When CaMoO3 is measured, the formation enthalpy is -1238 kJ/mol.